Experimental results

- InP (single value): hole mass (lab-measured) 0.4 m_e
- GaP (p-type, cyclotron mass, B along [111], heavy holes, 77 K): hole mass (lab-measured) 0.54 m_e
- PbTe (longitudinal): hole mass (lab-measured) 0.3 m_e
- CuI (γ): hole mass (lab-measured) 1.4 m_e
- Pb0.63Sn0.37Te (Fm-3m, 2.3e+20 carriers per cm³, NaCl type, susceptibility mass, p-type, Drude fit, 77 K): hole mass (lab-measured) 0.453 m_e
- CdTe (light holes): hole mass (lab-measured) 0.11 m_e
- CdSb (orthorhombic, transverse): hole mass (lab-measured) 0.35 m_e
- GaN (P63mc, wurtzite, heavy holes): hole mass (lab-measured) 1 m_e